Laboratory data

| compound | bond length [Å], measured |
|---|---|
| I2 (Cmce, orthorhombic, intramolecular distance in the crystal, for I-I) | 2.7 |
| LiIO3 (mean over octahedral Li-O distances, for Li-O) | 2.1 |
| Mn11Si19 (tP120 chimney-ladder, shortest of several distances, for Mn-Si) | 2.3 |
| YBa2Cu3O7 (chain Cu to O in Ba-O plane, for Cu-O, along c) | 1.9 |